Measured properties

Lu3Al5O12 (Ia-3d, garnet) was studied experimentally, and its melting point equals 2327 K.